{"formula": "HfC (Fm-3m, B1)", "source": "experimental", "melting point [K]": 4220}
{"formula": "Po", "source": "experimental", "melting point [K]": 527.2}
{"formula": "AlBr3(H2O)6", "source": "experimental", "melting point [K]": 366.15}
{"formula": "Hg (α, rhombohedral)", "source": "experimental", "melting point [K]": 234.3}
{"formula": "SiC (F-43m, β, sphalerite)", "source": "experimental", "melting point [K]": 3070}
{"formula": "UN (Fm-3m, rock-salt, under 3.5 atm)", "source": "experimental", "melting point [K]": 3123}
{"formula": "Ba(OH)2", "source": "experimental", "melting point [K]": 681.15}
{"formula": "VSi2", "source": "experimental", "melting point [K]": 1943}
{"formula": "HfN", "source": "experimental", "melting point [K]": 3660}
{"formula": "O2 (solid)", "source": "experimental", "melting point [K]": 54.26}
{"formula": "K (lower limit of tabulated liquid range)", "source": "experimental", "melting point [K]": 336}
{"formula": "Nb", "source": "experimental", "melting point [K]": 2750}
{"formula": "Ge2Sb2Te5 (incongruent)", "source": "experimental", "melting point [K]": 903}
{"formula": "CaZn", "source": "experimental", "melting point [K]": 750}
{"formula": "YbBr2", "source": "experimental", "melting point [K]": 946.15}
{"formula": "Cu0.956Ge0.044 (α(Cu) solid solution, liquidus temperature)", "source": "experimental", "melting point [K]": 1334}
{"formula": "Sm2Si2O7 (incongruent)", "source": "experimental", "melting point [K]": 2050}
{"formula": "CaMgSi2O6 (monoclinic)", "source": "experimental", "melting point [K]": 1665}
{"formula": "VN (Fm-3m, rock-salt)", "source": "experimental", "melting point [K]": 2320}
{"formula": "AgAlTe2 (I-42d, chalcopyrite)", "source": "experimental", "melting point [K]": 1000}
{"formula": "CuAl", "source": "experimental", "melting point [K]": 899}
{"formula": "Tc", "source": "experimental", "melting point [K]": 2440}
{"formula": "Fe (approximate)", "source": "experimental", "melting point [K]": 1809}
{"formula": "BeO", "source": "experimental", "melting point [K]": 2790}